- CsZnErSe3 ((010) face, orthorhombic): band gap (lab-measured) 2.63 eV
- KH2PO4 (298 K): band gap (lab-measured) 6.95 eV
- Cs4Pb(PSe4)2: band gap (lab-measured) 2.26 eV
- GaAs (film, 6.2e+19 carriers per cm³, p-type, heavily C-doped, narrowed gap with band tailing, photoluminescence low-energy edge, 298 K): band gap (lab-measured) 1.32 eV
- WO3 (orthorhombic): band gap (lab-measured) 2.8 eV
- LiB3O5 (direct, 298 K): band gap (lab-measured) 7.78 eV
- AlN: band gap (lab-measured) 6.4 eV
- AgAlP2Se6 (monoclinic): band gap (lab-measured) 2.42 eV